What is the band gap of PtSb? It has none, as it is a metal.

Ti3Sb is metallic, so its band gap is 0 eV.